Experiment gives NbN0.75 (298 K) a resistivity of 90 μΩ cm. Experiment gives LaS1.489 (cation-deficient R3-xS4 phase, metallic conduction, 323 K) a resistivity of 2600 μΩ cm. Experiment gives Mg (P63/mmc, hcp, 295 K) a resistivity of 4.29 μΩ cm. Experiment gives Fe (293 K) a resistivity of 10.3 μΩ cm.